{"formula": "Np (β (tetragonal), for Np-Np, 586 K)", "source": "lab-measured", "bond length [Å]": 2.76}
{"formula": "BiVO4 (C2/c, clinobisvanite (monoclinic scheelite type), shortest of four Bi-O lengths, for Bi-O)", "source": "lab-measured", "bond length [Å]": 2.35}
{"formula": "Cd4S(Be3Ge3O12) (helvite, for Cd-S)", "source": "lab-measured", "bond length [Å]": 2.508}
{"formula": "Li2CuO2 (Immm, for Li-O)", "source": "lab-measured", "bond length [Å]": 1.93}